Measured properties

## Ca2MgSi2O7 (at 589 nm, akermanite, in the basal plane)
Experimental results
refractive index: 1.632

## Li2B4O7 (at 546.07 nm, along c, 298 K)
Experimental results
refractive index: 1.5556

## Ge (wavelength not stated; infrared window material)
Experimental results
refractive index: 4

## Al2O3 (at 3200 nm, sapphire)
Experimental results
refractive index: 1.704

## Na0.071Ca0.926K0.003Al1.926Si2.074O8 (at 589 nm, anorthite, natural, greatest principal value)
Experimental results
refractive index: 1.586

## NaBePO4 (at 671 nm, beryllonite, middle principal value)
Experimental results
refractive index: 1.555

## ZnS (F-43m, at 589 nm, zinc blende, natural mineral)
Experimental results
refractive index: 2.37

## (NH4)2SO4 (at 656 nm, least principal value, 298 K)
Experimental results
refractive index: 1.5182